{"formula": "W ((111) face, desorption activation energy at zero coverage, beta4 state, for H2)", "source": "lab-measured", "heat of adsorption [kcal/mol]": 37}
{"formula": "Fe ((111) face, for N2)", "source": "lab-measured", "heat of adsorption [kcal/mol]": 51}